Measured properties

Measurements on LiNbO3 (amorphous, film, indirect transition, as-grown in Ar(60%)+O2(40%), optical absorption) yield an optical gap of 3.4 eV.
By experiment, one obtains for KTaO3 (powder, sol-gel, heat treated at 800 °C, UV-Vis absorption edge extrapolation) an optical gap of 3.6 eV.
Measurements on Ge2Sb2Te5 (amorphous, film, RF magnetron sputtered) yield an optical gap of 0.7 eV.
Measurements on As3Se2 (amorphous, film, unimplanted, optical absorption) yield an optical gap of 1.9 eV.
By experiment, one obtains for CuIn0.75Ga0.25Se2 (film, flash evaporated, annealed under Se at 300 C) an optical gap of 1.2 eV.
By experiment, one obtains for ZnO (powder, hexagonal, diffuse reflectance) an optical gap of 3.2 eV.
Measurements on CdCr2S4 (Fd-3m, spinel, 298 K) yield an optical gap of 1.6 eV.
By experiment, one obtains for Na0.48Bi0.48Ba0.04TiO3 (ceramic, direct-gap Tauc extrapolation, UV-visible Tauc plot) an optical gap of 3.1 eV.
Measurements on Cd0.98Ag0.02O (film, direct allowed Tauc fit, nominal Ag content, Tauc plot) yield an optical gap of 2.4 eV.
Measurements on Cu2O (powder, truncated polyhedral particles, p-type, optical absorption) yield an optical gap of 1.9 eV.
By experiment, one obtains for CdTe (bulk material, optical absorption, 300 K) an optical gap of 1.4 eV.
Measurements on CuAlS2 (chalcopyrite, excitonic gap, A exciton, absorption, 78 K) yield an optical gap of 3.5 eV.
Measurements on ZnTe (F-43m, sphalerite, direct, 77 K) yield an optical gap of 2.4 eV.
Measurements on RuGa2 (direct, 300 K) yield an optical gap of 0.8 eV.
By experiment, one obtains for Sb2Se3 (film, film deposited at 450 C substrate temperature, transmission and reflection spectra) an optical gap of 1.2 eV.
By experiment, one obtains for Cu2FeSnS4 (I-42m, film, stannite, sol-gel, sulfurized, no stabilizer, off-stoichiometric (Cu-poor), UV-Vis Tauc plot) an optical gap of 1.5 eV.
Measurements on Si3N4 (amorphous, film, CVD, approximate) yield an optical gap of 5.3 eV.
Measurements on Gd2CuO4 yield an optical gap of 1.4 eV.
By experiment, one obtains for Bi2Mo2O9 (direct transition assumed, diffuse reflectance Tauc plot) an optical gap of 2.7 eV.
Measurements on NiO (film, sputtered at 10.7% O2, annealed in oxygen at 500 C, optical transmission) yield an optical gap of 3.9 eV.
Measurements on Si (amorphous, film, a-Si:H, hydrogenated, undoped, capacitive glow discharge, -50 V bias, optical absorption, 298 K) yield an optical gap of 1.5 eV.
By experiment, one obtains for CuGaSe2 (film, Se-deficient sputtered film, surface Se/Cu = 1.06, optical transmittance and reflectance) an optical gap of 1.6 eV.
By experiment, one obtains for Zr0.9Y0.1O1.95 (film, direct allowed transition fit; aerosol-assisted CVD film, Tauc plot) an optical gap of 6.0 eV.
By experiment, one obtains for SnS (film, orthorhombic, chemical bath deposited, highest bath temperature) an optical gap of 1.3 eV.